La (5s, for La) by measurement -> core-level binding energy 33 eV
Al2O3 (2p, C 1s set at 284.9 eV, for Al) by measurement -> core-level binding energy 74.1 eV
LiI (3d5/2, for I) by measurement -> core-level binding energy 619.7 eV
(NH4)2TeO4 (3d5/2, for Te) by measurement -> core-level binding energy 576.7 eV
Tl (4p1/2, for Tl) by measurement -> core-level binding energy 720.9 eV
Pd0.246Ag0.754 (3p1/2, for Pd) by measurement -> core-level binding energy 560 eV
Ti (3p1/2, for Ti) by measurement -> core-level binding energy 34 eV
SnO2 (3p1/2, for Sn) by measurement -> core-level binding energy 758 eV